Experimental results

| composition | magnetic order, measured |
|---|---|
| RbMnCl3 | antiferromagnetic |
| Pr0.5Sr0.5MnO3 (polycrystal, cooled in air, 4.2 K) | antiferromagnetic |
| NaFePO4 (Pnma, olivine, collinear spins along b-axis) | antiferromagnetic |
| BaFeO2F (G-type) | antiferromagnetic |
| Fe2O3 (hematite, canted, weak ferromagnet) | antiferromagnetic |
| Dy (below 85 K) | ferromagnetic |
| CePt4Ge10.1Sb1.9 (Im-3, skutterudite) | antiferromagnetic |
| MnCO3 (rhombohedral, with weak ferromagnetism) | antiferromagnetic |
| NiMnSb (F-43m, C1_b half-Heusler) | ferromagnetic |
| CaMnO3 (perovskite) | antiferromagnetic |
| CoRh2O4 | antiferromagnetic |
| ErNi2B2C (incommensurate) | antiferromagnetic |